Researchers measured Cu2GeTe3 (tetragonal) and found that its density is 6.05 g/cm³.
Researchers measured V4AlC2.7 (413 MAX phase, theoretical density from lattice parameters) and found that its density is 5.16 g/cm³.
When Ca4Al2O7(H2O)19 is measured, the density is 1.8 g/cm³.
When Al2(UO2)(PO4)2(OH)2(H2O)8 (furongite, calculated from X-ray cell) is measured, the density is 2.85 g/cm³.
Researchers measured BiTeI (P-3m1, hexagonal layered, 298 K) and found that its density is 7.01 g/cm³.
When Pr3Se2SiN3 (trigonal, X-ray density) is measured, the density is 6.047 g/cm³.
Researchers measured Zn8P12N24S2 (cubic, X-ray density from lattice parameter) and found that its density is 3.86 g/cm³.
Researchers measured BaSO4 (barite) and found that its density is 4.43 g/cm³.
Researchers measured Y (Im-3m, β, bcc, 1751 K) and found that its density is 4.28 g/cm³.
When K2SnAs2S6 (calculated from X-ray cell) is measured, the density is 3.18 g/cm³.
When Al3(UO2)(PO4)3(OH)2(H2O)13 (P21/c, moreauite, measured specific gravity) is measured, the density is 2.64 g/cm³.
Researchers measured CO2 (solid, 90 K) and found that its density is 1.665 g/cm³.
Researchers measured Nb5Si3 (I4/mcm, α, Cr5B3 type) and found that its density is 7.11 g/cm³.
Researchers measured Sb2S3 (stibnite) and found that its density is 4.63 g/cm³.
When BN (h-BN) is measured, the density is 2.29 g/cm³.
Researchers measured Au (cold rolled, 293 K) and found that its density is 19.296 g/cm³.